Reported measurements

formula & method & saturation moment per atom [μB] \\
\hline
YFe10Si2 (I4/mmm, ThMn12 type, 77 K) & experiment & 1.082 \\
Co (hexagonal) & experiment & 1.71 \\
Dy0.2Er0.8Al2 (4.2 K) & experiment & 2.54 \\
(Pd0.75Ag0.25)0.99Fe0.01 (Fm-3m, fcc, printed per Fe atom) & experiment & 0.063 \\
Fe2N (ζ, 0 K) & experiment & 0.033 \\
EuO (ground state) & experiment & 3.4 \\
TbFeNi4 & experiment & 0.488 \\
Co & experiment & 1.716 \\
Co (approximate, magnetically ordered state) & experiment & 1.6 \\
La2Fe14B (at 14 T, 4.2 K) & experiment & 1.8 \\
Ho2Co7B3 (at 4 T, 4 K) & experiment & 0.983 \\
Fe0.2Co0.8 & experiment & 1.95 \\
Fe3O4 (Fd-3m, spinel) & experiment & 0.6 \\
Zn0.85Co0.15O (P63mc, film, wurtzite, approximate, printed per Co, poorly reproducible) & experiment & 0.15 \\
CrTe (P63/mmc, B8_1 (NiAs type), given as 2S from magnetization) & experiment & 1.2 \\
Er3Fe5O12 (Ia-3d, garnet, saturation moment at 0 K, 0 K) & experiment & 0.51 \\
PdCo (extrapolated to 0 K and infinite field, 0 K) & experiment & 1.16 \\
Fe0.5Co0.5 & experiment & 2.42 \\
Co2MnGa (Heusler) & experiment & 1.01 \\
NdOs2 & experiment & 0.447 \\
CoCr2O4 (spinel, at 10 kOe, 4.2 K) & experiment & 0.0257 \\
Co2MnGe (Fm-3m, L2_1 Heusler) & experiment & 1.27 \\
AlDyNi4 (P6/mmm, polycrystal, CaCu5 type, spontaneous, extrapolated to zero field, 4 K) & experiment & 1.15 \\
Pr2Fe3Co11B (powder, extrapolated to 1/H = 0, 77 K) & experiment & 1.62 \\